Reported measurements

compound, source, refractive index
"AgCl (at 1000 nm, 293 K)", measured, 2
"Ba2NaNb5O15 (at 532.1 nm, orthorhombic, middle principal value, 298 K)", measured, 2.4